Values from experiment

| compound | saturation magnetisation [T], experimental |
|---|---|
| YbFeO3 (weak ferromagnetism of canted antiferromagnet, along easy axis, along c, 298 K) | 0.014 |
| BaSc0.4Fe11.6O19 (film, M-type hexaferrite, approximate, c-axis oriented PLD film on sapphire) | 0.38 |
| Fe3Se4 (monoclinic, NiAs type with ordered vacancies, 90 K) | 0.1 |
| Fe0.717Al0.283 | 0.64 |
| Fe (saturation flux density, commercial soft iron) | 2.1 |
| Dy | 3.7 |
| FeNi (P4/mmm, L10 (tetrataenite), 300 K) | 1.4 |
| Ni (purity above 98%) | 0.61 |